Laboratory data

formula	thermal conductivity (measured) [W/(m K)]
Ni0.792Fe0.208 (composition read as wt%, 293 K)	33
Ge (298 K)	58.58